Laboratory data

By experiment, one obtains for La1.76Sr0.24CuO4 (oxygen-deficient) a unit cell of a = 5.363 Å, b = 5.338 Å, c = 13.167 Å.
Measurements on TlO1.54 (Ia-3, cubic, D5_3 type) yield a unit cell of a = 10.536 Å.